Experimental results

formula, source, diffusion prefactor D0 [cm²/s]
"TiAl (P4/mmm, L1_0, for Cr)", experimental, 44
"Ge (for Zn, 1098 to 1191 K)", experimental, 0.65
Pd0.93Ni0.07 (for T), experimental, 0.0048
"Nb0.3Ta0.7 (chemical interdiffusion, for Nb, 2273 to 2653 K)", experimental, 0.044
"Ti3Al (α2, Ti-(25-35) at.% Al, for Ti)", experimental, 0.224
"Ca0.27Na0.73Al1.27Si2.73O8 (plagioclase, in air, for Sr)", experimental, 0.0074
"InSb (for S, 633 to 773 K)", experimental, 0.09
"SiO2 (quartz, dry, 1 bar, for O, 873 to 1123 K)", experimental, 3e-07
Ni (for Ni), experimental, 1.4
"Au0.525Cd0.475 (Pm-3m, B2, for Cd, 623 to 873 K)", experimental, 1.36
"Ni (0.17-1.2 at% C, for C)", experimental, 2.48
"Ni53Sb47 (P63/mmc, B8_2, for Sb, along c)", experimental, 5.6
"Fe (Fm-3m, γ (fcc), for C)", experimental, 0.23
"Cr0.236Ni0.764 (polycrystal, for Ni, 1223 to 1473 K)", experimental, 2.95
"Fe (dilute, paramagnetic range below 911 C, for Cu, 1033 to 1184 K)", experimental, 3.32
"Si (for Si, 1473 to 1673 K)", experimental, 1600
"CdO (at 1 atm O2, for O, 903 to 1128 K)", experimental, 3800000
Al (for Al), experimental, 0.143
"Ag (for Ag, 943 to 1213 K)", experimental, 0.724
"PbSe (doped with 0.5 mol% Bi2Se3, for Pb, 773 to 1073 K)", experimental, 0.045
"Zn0.9965Ag0.0035 (for Zn, along c, 618 to 693 K)", experimental, 0.14
"SiO2 (amorphous, water diffusion, diffusivity assumed concentration independent, for H2O)", experimental, 1e-06
"NaCl (for Na, 858 to 968 K)", experimental, 3.2
"Hf (β, for C)", experimental, 0.042
"Fe0.887Ni0.113 (for Fe, 1273 to 1473 K)", experimental, 1.21
"Pb0.916Sn0.084 (polycrystal, for Ag, 423 to 573 K)", experimental, 0.02
Pd0.6Ag0.4 (for T), experimental, 0.0027
"Ag (Fm-3m, fcc, for H)", experimental, 0.0028
"NaCl (for Ca, 953 to 1068 K)", experimental, 0.13
"CsCl (β, for Cs, 553 to 733 K)", experimental, 24
"Fe (γ (fcc), for Fe, 1444 to 1634 K)", experimental, 0.49
"Zn (hexagonal, for Zn, along c)", experimental, 0.13